Au (fcc, 293 K) | lab-measured | thermal conductivity 300 W/(m K)
AgInSe2 | lab-measured | thermal conductivity 1.9 W/(m K)
Au0.504Ag0.496 (approximate value, 77 K) | lab-measured | thermal conductivity 24 W/(m K)
Sc (from fitted correlation, 200 K) | lab-measured | thermal conductivity 15 W/(m K)
Fe (pure iron, 298 K) | lab-measured | thermal conductivity 80 W/(m K)
Al (film, through-thickness, nominal 70 nm film, converted from measured diffusivity with bulk heat capacity, 298 K) | lab-measured | thermal conductivity 199 W/(m K)
B3.85C (ceramic, 1% porosity, 800 K) | lab-measured | thermal conductivity 18 W/(m K)
SiO2 (amorphous, vitreous silica, approximate, 123 K) | lab-measured | thermal conductivity 0.85 W/(m K)
Al6Si2O13 (ceramic, mullite, package material) | lab-measured | thermal conductivity 5 W/(m K)
Fe2O3 (298 K) | lab-measured | thermal conductivity 15 W/(m K)
Fe (373 K) | lab-measured | thermal conductivity 69 W/(m K)
SiC (ceramic, pressureless sintered, density 3.10 g/cm3) | lab-measured | thermal conductivity 59 W/(m K)